Reported measurements

- Al8FeMnSi2 (film, reaction-synthesised coating on Co-Cr-Mo alloy, formed at 973 K and 1.25 kg/mm2): Vickers hardness (lab-measured) 1036 kgf/mm²
- Cu (microhardness, copper in hot-pressed Cu-Sn bond): Vickers hardness (lab-measured) 81 kgf/mm²
- NbSi2 (HV 0.10 (0.1 kgf load)): Vickers hardness (lab-measured) 1050 kgf/mm²
- Al2O3: Vickers hardness (lab-measured) 1650 kgf/mm²
- Fe78B12Si10 (amorphous): Vickers hardness (lab-measured) 910 kgf/mm²
- Al0.5714Ti0.3339Cr0.0944N (film, fcc solid solution, arc ion plated film, droplet-free area): Vickers hardness (lab-measured) 2680 kgf/mm²
- Ni0.877W0.123 (polycrystal, fcc, nanocrystalline electrodeposit, annealed, grain size about 9 nm, maximum value, 298 K): Vickers hardness (lab-measured) 850 kgf/mm²
- LiNbO3: Vickers hardness (lab-measured) 450 kgf/mm²